formula, source, Young's modulus [GPa]
W (1273 K), measured, 363
Au (along [110]), measured, 81
Mo2B5 (rhombohedral/hexagonal), measured, 685
"Pt (99.9% purity, 523 K)", measured, 169
"Rh (film, electrodeposited, sulfate bath)", measured, 317
"Cu (polycrystal, oxygen-free copper, annealed)", measured, 112
AuSn4 (polycrystal), measured, 71
Y2BaCuO5, measured, 213